Values from experiment

| composition | refractive index, measured |
|---|---|
| NH4H2PO4 (at 1500 nm, relative to vacuum, along c, 298 K) | 1.4614 |
| Na6Fe2SO4(CO3)4 (at 589 nm, only one index listed) | 1.55 |
| TiO2 (at 589 nm, brookite, middle principal value) | 2.586 |
| MnAl(PO4)(OH)2(H2O) (at 589 nm, eosphorite, least principal value) | 1.628 |
| Ca5(PO4)3F (P63/m, at 589 nm, fluorapatite, mean index, natural near-fluorapatite, 298 K) | 1.638 |
| AgGaS2 (at 633 nm, along c) | 2.5 |
| CdSiO3 (at 589 nm, orthorhombic) | 1.739 |
| In2O3 (at 1250 nm) | 1.95 |
| Ca2H2Si2O7(H2O) (Fdd2, at 589 nm, suolunite, least principal value) | 1.61 |
| Ca2Zn4Fe8(PO4)9(OH)9(H2O)16 (at 589 nm, jungite, middle principal value) | 1.658 |
| Mn7SbAsO12 (Imma, at 589 nm, manganostibite, least principal value) | 1.92 |
| AgCl (Fm-3m, at 486 nm, cerargyrite) | 2.096 |
| NH4H2PO4 | 1.5 |
| SrBr2(H2O)6 (at 589 nm, along c) | 1.535 |
| K2(UO2)2(Si2O5)3(H2O)4 (at 589 nm, weeksite, middle principal value) | 1.603 |
| CdS (at 1150 nm, hexagonal, point group 6mm, along c) | 2.336 |
| Te (at 633 nm, in the basal plane) | 6.05 |
| K2S2O6 (at 589 nm, trigonal, along c) | 1.515 |
| TiN (film, at 556 nm, ALD film grown at 400 C) | 1.92 |
| TiO2 (P42/mnm, film, at 532 nm, rutile, 298 K) | 2.63 |
| (CaO)2(Al2O3)(H2O)7.5 (at 589 nm, along c) | 1.505 |
| P (hexagonal, greatest principal value) | 3.2 |
| SrTiO3 (cubic, mean index) | 2.41 |
| ZnO (at 1550 nm, in the basal plane) | 1.928 |
| KI (Fm-3m, n infinity, electronic limit, no wavelength) | 1.629 |
| K5Sm(SO4)4 (at 488 nm, greatest principal value) | 1.59 |
| Ca2.03Al1.80Fe1.13Mn0.02Si3.03O12(OH) (at 589 nm, epidote, natural, middle principal value) | 1.768 |
| Mg2B2O5 (at 589 nm, greatest principal value) | 1.674 |
| CsI (at emission maximum, 310 or 420 nm) | 1.95 |
| NH4(Co(NH3)2(NO2)4) (orthorhombic) | 1.8 |
| ZrSiO4 (I41/amd, at 589 nm, zircon, along c) | 1.98 |
| Pb4Cu4Cl8(OH)8(H2O) (at 589 nm, cumengite, tetragonal) | 2.041 |